{"formula": "Al2O3 (film, at 633 nm, 158.6 nm film, homogeneous-film Sellmeier dispersion fit)", "source": "measured", "refractive index": 1.643}
{"formula": "LiF (at 1000 nm)", "source": "measured", "refractive index": 1.39}
{"formula": "Ta2O5 (amorphous, film, at 632.8 nm, thermally oxidised sputtered tantalum)", "source": "measured", "refractive index": 2.2136}
{"formula": "KMg2B11O19(H2O)9 (at 589 nm, kaliborite, middle principal value)", "source": "measured", "refractive index": 1.5255}
{"formula": "As2Se3 (amorphous, at 3000 nm)", "source": "measured", "refractive index": 2.65}
{"formula": "KAl4(AsO4)3(OH)4(H2O)6.5 (P-43m, at 589 nm, alumopharmacosiderite)", "source": "measured", "refractive index": 1.565}
{"formula": "C (Fd-3m, film, at 590 nm, diamond, CVD diamond)", "source": "measured", "refractive index": 2.4}
{"formula": "Ba(BO2)2 (R3c, at 589.3 nm, β, along c)", "source": "measured", "refractive index": 1.552}
{"formula": "RbH2PO4 (at 300 nm, tetragonal, along c)", "source": "measured", "refractive index": 1.5106}
{"formula": "KLiFeAl(OH)2Si3AlO10 (at 589 nm, zinnwaldite, least principal value)", "source": "measured", "refractive index": 1.55}
{"formula": "NiF2 (high-pressure orthorhombic (I))", "source": "measured", "refractive index": 1.6}
{"formula": "GaS (at 633 nm)", "source": "measured", "refractive index": 2.715}
{"formula": "CsBr (at 10000 nm, 80 K)", "source": "measured", "refractive index": 1.6783}
{"formula": "MgSeO4(H2O)6 (at 589 nm, greatest principal value)", "source": "measured", "refractive index": 1.4911}
{"formula": "SiO2 (at 589 nm, quartz, single listed value)", "source": "measured", "refractive index": 1.54}
{"formula": "LiAlSi2O6 (C2/c, at 589 nm, spodumene, middle principal value)", "source": "measured", "refractive index": 1.66}